Task: give the experimental result for K0.48Na0.48Li0.04Nb0.775Ta0.225O3 (film, tetragonal perovskite, effective d33,f of substrate-clamped film, maximum under dc bias, single grain, approximate, 298 K).
Answer: piezoelectric coefficient d33 49 pC/N

Task: give the experimental result for PbZr0.57Ti0.43O3 (ceramic, sintered in air, poled at 4 MV/m).
Answer: piezoelectric coefficient d33 83 pC/N

Task: give the experimental result for PbSc0.29Nb0.29Ti0.42O3 (polycrystal).
Answer: piezoelectric coefficient d33 450 pC/N

Task: give the experimental result for Bi4Ti3O12 (film, poled 120 um thick film, spray deposited and microwave sintered).
Answer: piezoelectric coefficient d33 16 pC/N

Task: give the experimental result for Pb(Mg0.3333Nb0.6667)0.7Ti0.3O3 (poled along plate thickness, (100) plate, along [100]).
Answer: piezoelectric coefficient d33 1870 pC/N

Task: give the experimental result for La2Ti2O7 (ceramic, perovskite layer, textured, 298 K).
Answer: piezoelectric coefficient d33 2.6 pC/N

Task: give the experimental result for Ba0.85Ca0.15Ti0.9Zr0.1O3 (ceramic, rhombohedral-tetragonal phase boundary, 298 K).
Answer: piezoelectric coefficient d33 620 pC/N

Task: give the experimental result for (K0.6Na0.4Nb0.965Sb0.035O3)0.95(BaZrO3)0.02(Bi0.5K0.5HfO3)0.03 (ceramic, R-T phase coexistence, 298 K).
Answer: piezoelectric coefficient d33 570 pC/N

Task: give the experimental result for (K0.48Na0.52Nb0.95Sb0.05O3)0.96(Bi0.5(Na0.82K0.18)0.5ZrO3)0.04 (ceramic, R-T phase coexistence, 298 K).
Answer: piezoelectric coefficient d33 490 pC/N

Q: What piezoelectric coefficient d33 has been measured for Na0.45Bi0.475K0.025Ba0.05TiO3 (ceramic, poled, sol-gel flame synthesis)?
A: 213 pC/N.

Q: What piezoelectric coefficient d33 has been measured for K0.49Na0.49Li0.02NbO3 (ceramic, perovskite, textured, F001 40%)?
A: 280 pC/N.

Task: give the experimental result for PbIn0.14Mg0.1333Nb0.4067Ti0.32O3 (ceramic, textured, F001 93%, along [001]).
Answer: piezoelectric coefficient d33 824 pC/N

Task: give the experimental result for BaTiO3 (ceramic, poled, parallel to polarization).
Answer: piezoelectric coefficient d33 130 pC/N

Q: What piezoelectric coefficient d33 has been measured for Na0.395K0.1Bi0.505Ti0.995Fe0.005O3 (ceramic, poled, maximum over DC poling field)?
A: 160 pC/N.

Q: What piezoelectric coefficient d33 has been measured for AlN?
A: 5 pC/N.

Q: What piezoelectric coefficient d33 has been measured for Sc0.4Al0.6N (film)?
A: 28 pC/N.

Task: give the experimental result for PbZn0.3067Nb0.6133Ti0.08O3 (PZN-8%PT, domain-engineered crystal).
Answer: piezoelectric coefficient d33 2890 pC/N

Task: give the experimental result for Ba0.917Ca0.083TiO3 (ceramic, poled ceramic, low signal, 298 K).
Answer: piezoelectric coefficient d33 149 pC/N

Q: What piezoelectric coefficient d33 has been measured for K0.495Na0.48Ca0.01Bi0.015Nb0.9264Sb0.0336Zr0.01Hf0.03O3 (ceramic, randomly oriented grains)?
A: 300 pC/N.

Task: give the experimental result for BaTiO3 (ceramic, poled, thickness mode).
Answer: piezoelectric coefficient d33 140 pC/N

Q: What piezoelectric coefficient d33 has been measured for Hf0.5Zr0.5O2 (film, effective, converse effect, ALD film)?
A: -24 pC/N.

Q: What piezoelectric coefficient d33 has been measured for Ba0.95Ca0.05Ti0.92Sn0.08O3 (ceramic, orthorhombic-tetragonal phase boundary, 298 K)?
A: 568 pC/N.

Q: What piezoelectric coefficient d33 has been measured for Bi0.4Pb0.6Zn0.0125Zr0.0125Sc0.375Ti0.6O3 (ceramic, rhombohedral perovskite, randomly oriented ceramic)?
A: 216 pC/N.

Task: give the experimental result for Bi3.7Sr0.3Ti2.7Ta0.3O12 (ceramic, hot-forged, highly textured).
Answer: piezoelectric coefficient d33 50 pC/N